[experimental] Mo5SiB2 (T2, tetragonal D8): density = 8.8 g/cm³
[experimental] B3Si (orthorhombic): density = 2.52 g/cm³
[experimental] ZnGaTe2 (tetragonal, experimental density): density = 6.03 g/cm³
[experimental] Mg2CO3(OH)2(H2O)3 (artinite, 293 K): density = 2.02 g/cm³
[experimental] Os (rounded value, 298 K): density = 22.5 g/cm³
[experimental] Co3(AsO4)2(H2O)8 (C2/m, erythrite): density = 3.18 g/cm³
[experimental] Cu4GeS4 (calculated from X-ray cell): density = 4.789 g/cm³
[experimental] Pr (298 K): density = 6.775 g/cm³
[experimental] B10H16 (solid, 298 K): density = 0.84 g/cm³
[experimental] MgO (Fm-3m, NaCl type, theoretical density): density = 3.588 g/cm³
[experimental] FeSO4(H2O)7: density = 1.895 g/cm³
[experimental] SrEr2S4 (orthorhombic): density = 5.47 g/cm³
[experimental] NaBO2(H2O)2 (triclinic, specific gravity): density = 1.909 g/cm³
[experimental] N2 (cubic, 20 K): density = 1.03 g/cm³
[experimental] CaAl2O4(H2O)10 (hexagonal): density = 1.72 g/cm³
[experimental] ZrB2 (ceramic, bulk density): density = 6.1 g/cm³
[experimental] PbSO4PbO (monoclinic): density = 6.92 g/cm³
[experimental] Ca0.93Mg0.04Fe0.01Ti0.94Al0.07Si0.02O3 (perovskite, crystals in titania-bearing blast-furnace slag): density = 4.1 g/cm³
[experimental] Os (cph, 293 K): density = 22.61 g/cm³
[experimental] PtAs2: density = 10.602 g/cm³
[experimental] FeAl2O4 (hercynite): density = 4.32 g/cm³
[experimental] NH4H2PO4 (listed as specific gravity): density = 1.803 g/cm³
[experimental] Ti (listed as specific gravity): density = 4.5 g/cm³
[experimental] Ge2Sn2Sb2Te7 (cubic, quenched metastable high-temperature phase): density = 6.337 g/cm³
[experimental] K3Ca2(SO4)3F (Pna21, Pn2_1a setting): density = 2.61 g/cm³
[experimental] Np (Im-3m, γ (bcc), 873 K): density = 18.08 g/cm³
[experimental] Zn3As2 (298 K): density = 5.528 g/cm³
[experimental] CoAs2 (Co-safflorite, monoclinic deformed marcasite, 299 K): density = 7.479 g/cm³
[experimental] Pd6.5Ag0.5Pb4 (P3121, norilskite, calculated from X-ray cell): density = 12.99 g/cm³
[experimental] Cu (specific gravity of native copper): density = 8.95 g/cm³
[experimental] Pb(ClO4)2(H2O)3 (orthorhombic): density = 2.6 g/cm³
[experimental] Ca(UO2)2(SiO3)2(OH)2(H2O)5 (P21/c, beta-uranophane): density = 3.9 g/cm³